Experiment gives Ti2O3 (R-3c, corundum type, shorter of two Ti-O distances, for Ti-O, 450 K) a bond length of 2.021 Å.
Experiment gives Pt3.4O4 (Pm-3n, NaxPt3O4 type, for Pt-O) a bond length of 1.98 Å.